When CrCl2 (rutile type, four of the six M-X bonds, for Cr-Cl) is measured, the bond length is 2.393 Å.
When TmPt2Si2 (I4/mmm, ThCr2Si2 type, for Pt-Si) is measured, the bond length is 2.37 Å.
Researchers measured CdAs2 (I4122, for Cd-As) and found that its bond length is 2.69 Å.
When BiOI (P4/nmm, PbFCl type, to four I, for Bi-I) is measured, the bond length is 3.36 Å.
When Rb3H(SeO4)2 (powder, O coordinated by 3 metals only, for Se-O) is measured, the bond length is 1.62 Å.
Researchers measured CaMg(CO3)2 (R-3, dolomite, for Mg-O) and found that its bond length is 2.082 Å.
When K4Mo2(SO4)4(H2O)2 (for Mo-Mo) is measured, the bond length is 2.11 Å.
When K2GeF6 (hexagonal, for Ge-F) is measured, the bond length is 1.77 Å.
Researchers measured In2O3 (Ia-3, bixbyite, In(2) d site, shortest of three pairs, for In-O) and found that its bond length is 2.13 Å.
Researchers measured (NH4)4UF8 (C2/c, one of four inequivalent U-F distances, for U-F) and found that its bond length is 2.33 Å.
Researchers measured CaSO4(H2O)2 (C2/c, gypsum, mean over SO4 tetrahedron, for S-O) and found that its bond length is 1.459 Å.
Researchers measured Nd2Zr3(MoO4)9 (average, second Mo-O polyhedron, for Mo-O) and found that its bond length is 1.768 Å.
When SrCr2O7 (P42/nmc, Cr(1), terminal O, for Cr-O) is measured, the bond length is 1.59 Å.
When Na3BN2 (P21/c, powder, β-Li3BN2 type, for B-N) is measured, the bond length is 1.34 Å.
When La (cph, for La-La) is measured, the bond length is 3.75 Å.
Researchers measured Cu(NH4)2(SO4)2(H2O)6 (shortest pair of rhombically distorted octahedron, for Cu-O) and found that its bond length is 1.96 Å.
When VO (Fm-3m, NaCl type, metal-metal distance, 15.5% vacancies, for V-V) is measured, the bond length is 2.868 Å.
Researchers measured Fe (bcc, for Fe-Fe, 298 K) and found that its bond length is 2.478 Å.
Researchers measured La (β, for La-La) and found that its bond length is 3.75 Å.
Researchers measured Cu0.284Cr0.656Fe2.060O4 (Fd-3m, powder, spinel, mean over mixed cations on octahedral B site, for B-O, 298 K) and found that its bond length is 2.058 Å.
Researchers measured Te2O4(HNO3) (equatorial, shortest Te-O, for Te-O) and found that its bond length is 1.89 Å.
Researchers measured Ru (P63/mmc, hcp, for Ru-Ru, 298 K) and found that its bond length is 2.65 Å.
Researchers measured Cu(N3)2 (Pnma, mean of 4 neighbours, for Cu-N) and found that its bond length is 2 Å.
When HPF3SbF6(HF) (in HPF3+ ion, low temperature, for P-H) is measured, the bond length is 1.22 Å.
When LiFePO4 (Pnma, olivine, to O(2) site, for Fe-O) is measured, the bond length is 2.108 Å.
Researchers measured CrO2 (P42/mnm, rutile, four of the six Cr-O bonds, for Cr-O) and found that its bond length is 1.918 Å.
When SrNa2P4O12 (P4/nbm, tetragonal, shorter of two Na-O distances in distorted octahedron, for Na-O) is measured, the bond length is 2.334 Å.
When GaAs (for Ga-As, 300 K) is measured, the bond length is 2.448 Å.
Researchers measured NH4I (NaCl type, higher-temperature form, for N-I) and found that its bond length is 3.65 Å.
Researchers measured BaY2F8 (C2/m, shortest of four distinct distances, for Ba-F) and found that its bond length is 2.718 Å.
When FePb4Sb6S14 (jamesonite, shortest bond at Sb(III) site, for Sb-S) is measured, the bond length is 2.44 Å.
When NiF2 (P42/mnm, rutile, mean over the MX6 octahedron, for Ni-F) is measured, the bond length is 2 Å.